Experimental results

Np (residual resistivity subtracted, 295 K) | experimental | resistivity 118 μΩ cm